In3Cl4 (incongruent) was studied experimentally, and its melting point equals 265 °C. As measured, GeF2 (orthorhombic) is found to have a melting point of 110 °C.